compound	Young's modulus (measured) [GPa]
Al2O3 (film, thermally grown oxide)	360
Al2Cu (body-centred tetragonal)	105
KCl (Fm-3m, polycrystal, NaCl structure, Voigt-Reuss-Hill average of single-crystal constants, 298 K)	24.25
Mo (298 K)	294
C (film, diamond-like amorphous carbon, pulsed laser-arc, deposited at 350 C, 20% sp3, graphitised)	80
Sm0.91Y0.09S (Fm-3m, NaCl type, along [111])	69.74
Si3N4 (ceramic, sintered substrate with a few % sintering aid)	320
Si (film, undoped LPCVD polysilicon, deposited at 580 C, 2.1 um thick)	175